Laboratory data

- Al (average over range, 273 to 303 K): heat capacity (measured) 5.7 cal/(mol K)
- NaAlO2 (298 K): heat capacity (measured) 17.61 cal/(mol K)